Experimental results

[measured] Fe (ferrite): thermal conductivity = 72.7 W/(m K)
[measured] NH4Br (polycrystal, solid, pressed at 8000 atm, 273 K): thermal conductivity = 2.5 W/(m K)
[measured] ZnSe (polycrystal, vapor deposited, 298 K): thermal conductivity = 18 W/(m K)
[measured] C (Fd-3m, film, diamond, polycrystalline, microwave plasma CVD, 120 um thick): thermal conductivity = 1200 W/(m K)
[measured] Al2O3 (ceramic, corrected to zero porosity, 1473 K): thermal conductivity = 5.526 W/(m K)
[measured] SiC (ceramic, 873 K): thermal conductivity = 50 W/(m K)
[measured] BeO (P63mc, wurtzite): thermal conductivity = 260 W/(m K)
[measured] UO2 (polycrystal, 1273 K): thermal conductivity = 3.2 W/(m K)
[measured] Ni0.889Cr0.111 (293 K): thermal conductivity = 17.445 W/(m K)
[measured] ZnS (Cr2+ doped laser material, 298 K): thermal conductivity = 27 W/(m K)
[measured] BN (hexagonal, bulk, in the basal plane, 298 K): thermal conductivity = 390 W/(m K)
[measured] Ge (from smoothed fit to data, 250 K): thermal conductivity = 69.563 W/(m K)
[measured] (BiS)1.2(TiS2)2 (lattice part, n-type, spark plasma sintered, 700 K): thermal conductivity = 0.3 W/(m K)
[measured] Gd2Zr2O7 (673 K): thermal conductivity = 1.3 W/(m K)
[measured] C (Fd-3m, diamond, natural type IIa, mean of 27 specimens, 320 K): thermal conductivity = 1930 W/(m K)
[measured] Cu (polycrystal, oxygen-free grade C10100): thermal conductivity = 391 W/(m K)
[measured] H2 (solid, para + 0.5% ortho, 6 K): thermal conductivity = 30 W/(m K)
[measured] Al6Si2O13 (ceramic, mullite, 298 K): thermal conductivity = 5.866 W/(m K)
[measured] Tl (P63/mmc, hcp, 273 K): thermal conductivity = 47 W/(m K)
[measured] Y3Al5O12 (Nd-doped laser crystal): thermal conductivity = 13 W/(m K)
[measured] SnSe (polycrystal, total, nanostructured arc-melted pellet, 298 K): thermal conductivity = 0.89 W/(m K)
[measured] PbS (1.7e+18 carriers per cm³, p-type, carriers at 300 K, 80 K): thermal conductivity = 8 W/(m K)
[measured] Ge (lattice part, doped to Seebeck coefficient of 200 uV/K, 298 K): thermal conductivity = 63 W/(m K)
[measured] FeS2 (pyrite, 295 K): thermal conductivity = 38.9 W/(m K)